Take the bandgap of Cs₄GeP₄S₁₂ to be 3.1 eV.

The bandgap in Rb₃Ta₂AsS₁₁ amounts to about 2.21 eV.

The bandgap in Li₂ZnGeS₄ amounts to about 4.07 eV.

KGaSnS₄ has a bandgap of 2.1 eV.